Measured properties

MnSe (Fm-3m, NaCl type) by measurement -> Néel temperature 150 K
Tb (upper limit of helical antiferromagnetic phase) by measurement -> Néel temperature 230 K
Y2Ir2O7 (Fd-3m, pyrochlore, onset of long-range all-in/all-out Ir order) by measurement -> Néel temperature 150 K
IrMn3 (cubic) by measurement -> Néel temperature 960 K
Ba2EuRuO6 (double perovskite) by measurement -> Néel temperature 42 K
GeFe2O4 (spinel) by measurement -> Néel temperature 10 K
GdOs2Al10 (Cmcm, YbFe2Al10 type) by measurement -> Néel temperature 18 K
TbSb (Fm-3m, NaCl type) by measurement -> Néel temperature 16 K
Mn0.95V0.05O (Fm-3m, NaCl type) by measurement -> Néel temperature 155 K
KMn0.195Ni0.805F3 by measurement -> Néel temperature 216 K
Sr3Ir2O7 (Ccce) by measurement -> Néel temperature 285 K
Cu3(CO3)2(OH)2 (monoclinic) by measurement -> Néel temperature 1.9 K
FeSn2 by measurement -> Néel temperature 384 K
TbNi2Ge2 by measurement -> Néel temperature 17 K
MnSi (spin density wave order) by measurement -> Néel temperature 29 K
MnO (Fm-3m, rock salt) by measurement -> Néel temperature 124 K